Experimental results

composition	unit cell (experimental)
SrRuO3 (polycrystal, orthorhombic, 298 K)	a = 5.57 Å, b = 7.86 Å, c = 5.54 Å